Experiments find that NiTiO3 (R-3, ilmenite) has a Néel temperature of 23 K.
Experiments find that CaMnO3 (approximate value) has a Néel temperature of 130 K.
Experiment gives KFeF3 (perovskite) a Néel temperature of 115 K.
Experiment gives MnSc2S4 (Fd-3m, spinel, spiral magnetic order) a Néel temperature of 2 K.
Experiment gives FeTiO3 (R-3, ilmenite, pure synthetic) a Néel temperature of 55 K.
Experiments find that CsCuCl3 (3-d ordering of chain compound) has a Néel temperature of 10 K.
Experiments find that Tm (hcp) has a Néel temperature of 55 K.
Experiment gives CaCoO3 (Pnma, orthorhombic perovskite) a Néel temperature of 95 K.